Zn (along c, 85 K) was studied experimentally, and its linear thermal expansion coefficient equals 65.8 10⁻⁶/K.
As measured, BaTiO3 (tetragonal, 300 K) is found to have a linear thermal expansion coefficient of 11.4 10⁻⁶/K.
As measured, Pd17Se15 (cubic, Rh17S15 type, sample described as Pd9Se8, 293 to 898 K) is found to have a linear thermal expansion coefficient of 9.8 10⁻⁶/K.
AlNi (provisional evaluated values, 600 K) was studied experimentally, and its linear thermal expansion coefficient equals 14.6 10⁻⁶/K.
As measured, Gd3Sc2Ga3O12 (Ia-3d, garnet) is found to have a linear thermal expansion coefficient of 7.5 10⁻⁶/K.
As measured, Al2O3 (film, detonation-sprayed coating, 1-2% porosity, 343 to 2073 K) is found to have a linear thermal expansion coefficient of 7 10⁻⁶/K.
As measured, SiC (ceramic, pressureless sintered, density 3.00 g/cm3) is found to have a linear thermal expansion coefficient of 4 10⁻⁶/K.
As measured, SrTiO3 is found to have a linear thermal expansion coefficient of 10.4 10⁻⁶/K.
Ge20Sb15Se65 (amorphous) was studied experimentally, and its linear thermal expansion coefficient equals 14.1 10⁻⁶/K.
As measured, Sb (along a, 200 K) is found to have a linear thermal expansion coefficient of 7.7 10⁻⁶/K.
As measured, Fe (Im-3m, α, 298 to 1173 K) is found to have a linear thermal expansion coefficient of 15.1 10⁻⁶/K.
As measured, Cr (373 K) is found to have a linear thermal expansion coefficient of 8.4 10⁻⁶/K.
As measured, SiO2 (amorphous, 200 K) is found to have a linear thermal expansion coefficient of -0.1 10⁻⁶/K.
As measured, MgAl2O4 (Fd-3m, ceramic, spinel, ceramic of density 3.3 g/cm3, 313 to 673 K) is found to have a linear thermal expansion coefficient of 8.1 10⁻⁶/K.
Al2O3 (ceramic, 99.5% purity) was studied experimentally, and its linear thermal expansion coefficient equals 6 10⁻⁶/K.
Pu (87 to 373 K) was studied experimentally, and its linear thermal expansion coefficient equals 46.8 10⁻⁶/K.
Tc (P63/mmc, hcp, 293 K) was studied experimentally, and its linear thermal expansion coefficient equals 7 10⁻⁶/K.
Al2O3 (ceramic, 99.9% alumina, ivory grade, 298 to 1073 K) was studied experimentally, and its linear thermal expansion coefficient equals 7.8 10⁻⁶/K.
As measured, BaMgF4 (along a, 298 K) is found to have a linear thermal expansion coefficient of 11.5 10⁻⁶/K.
As measured, Hf (polycrystal, commercially pure, 0.2-3% Zr, 293 to 1273 K) is found to have a linear thermal expansion coefficient of 6.1 10⁻⁶/K.
As measured, SiO2 (amorphous, silica glass, 296 K) is found to have a linear thermal expansion coefficient of 0.5 10⁻⁶/K.
As measured, LaCr0.9Co0.1O3 (513 to 1273 K) is found to have a linear thermal expansion coefficient of 13.1 10⁻⁶/K.
As measured, Cu (lead frame material) is found to have a linear thermal expansion coefficient of 17.6 10⁻⁶/K.
As measured, HfMo2O8 (trigonal, along a, 473 to 973 K) is found to have a linear thermal expansion coefficient of -7.9 10⁻⁶/K.
NH4NO3 (III, along c, 323 K) was studied experimentally, and its linear thermal expansion coefficient equals 50 10⁻⁶/K.
As measured, Mg(OH)2 (brucite, in the basal plane, 273 to 373 K) is found to have a linear thermal expansion coefficient of 11 10⁻⁶/K.
Be (100 K) was studied experimentally, and its linear thermal expansion coefficient equals 1.3 10⁻⁶/K.
YVO4 (I41/amd, zircon, along c, 300 to 943 K) was studied experimentally, and its linear thermal expansion coefficient equals 7.21 10⁻⁶/K.
VB2 (293 to 1273 K) was studied experimentally, and its linear thermal expansion coefficient equals 7.5 10⁻⁶/K.
Pb (373 K) was studied experimentally, and its linear thermal expansion coefficient equals 29.3 10⁻⁶/K.
As measured, SiC (α, 500 K) is found to have a linear thermal expansion coefficient of 4.2 10⁻⁶/K.
MoB2 (along c, 300 to 900 K) was studied experimentally, and its linear thermal expansion coefficient equals 10 10⁻⁶/K.